In the laboratory, GaInO3 (C2/m, film, β-gallia, tin-doped) shows an optical gap of 3.3 eV. According to lab measurements, LiCl (band gap or two-photon absorption threshold) has an optical gap of 10.0 eV. In the laboratory, LiTaO3 (powder, solid state reaction, 1147 °C, UV-Vis absorption edge extrapolation) shows an optical gap of 4.63 eV. According to lab measurements, ZrO2 (film) has an optical gap of 5.26 eV. In the laboratory, C (amorphous, film, hydrogen-free, ion beam sputtered, optical absorption) shows an optical gap of 0.7 eV. According to lab measurements, Ba3Si6O12N2 (powder, Tauc plot with exponent 1/2, diffuse reflectance) has an optical gap of 5.25 eV. According to lab measurements, CdS (P63mc, film, wurtzite, direct, undoped, chemical bath deposited, Tauc plot from absorbance) has an optical gap of 2.37 eV. In the laboratory, ZnO (film, Al-doped, RF sputtered from alloy target, lowest substrate temperature, Tauc plot) shows an optical gap of 3.3 eV. In the laboratory, Cu3N (film, indirect Tauc gap, N-rich film sputtered in N2+Ar at 5.0 Pa, surface oxidised, transmission) shows an optical gap of 1.45 eV. According to lab measurements, SiC (β, excitation (exciton) gap, 4.2 K) has an optical gap of 2.39 eV. In the laboratory, GeSe2 (amorphous, film, PECVD, annealed at 250 C, Tauc plot) shows an optical gap of 2.27 eV. In the laboratory, Ga6Sb5Te (transmission, 300 K) shows an optical gap of 0.65 eV. According to lab measurements, (TaSe4)2I (charge density wave state, full gap 2Delta, optical conductivity) has an optical gap of 0.25 eV. In the laboratory, ZnO (film, heavily Al-doped, about 4 wt% Al, Burstein-Moss shifted, transmittance Tauc plot) shows an optical gap of 3.61 eV. According to lab measurements, CdS (film, hexagonal, direct, air annealed with CdCl2, chemical bath pH 10.2, optical transmission) has an optical gap of 2.33 eV. According to lab measurements, SiC (P63mc, 4H, excitonic gap, free exciton energy, 0 K) has an optical gap of 3.27 eV. In the laboratory, Si (amorphous, film) shows an optical gap of 1.4 eV. According to lab measurements, Sr0.25Pb1.75GeSe4 has an optical gap of 1.48 eV. In the laboratory, SiC (P63mc, 2H (wurtzite), indirect, exciton bandgap (exciton binding energy not added), optical absorption, 4.2 K) shows an optical gap of 3.33 eV. According to lab measurements, CdSe0.45Te0.55 (film, hexagonal, Tauc plot from transmittance) has an optical gap of 1.23 eV. According to lab measurements, CuI (F-43m, powder, γ, diffuse reflectance) has an optical gap of 2.93 eV. According to lab measurements, KP15 (amorphous, film, approximate, film grown below 510 K, optical transmission, 298 K) has an optical gap of 1.9 eV. In the laboratory, ZnO (amorphous, film) shows an optical gap of 3.35 eV. According to lab measurements, ZnO (film, hexagonal, Tauc plot, direct, on quartz, optical transmission absorption edge) has an optical gap of 3.22 eV.